formula, source, melting point [°C]
N2O4 (solid), measured, -11.3
O3 (solid), measured, -192
Na2Ge2Se5 (congruent), measured, 582
As2Te3 (monoclinic), measured, 375
CaMgSiO4 (incongruent), measured, 1498
COS, measured, -138.2
Sb, measured, 630.5
KF (NaCl type), measured, 846
Sn (β (body-centred tetragonal)), measured, 232
MoO3 (approximate value), measured, 800
OsF4, measured, 230
CaMgSi2O6, measured, 1395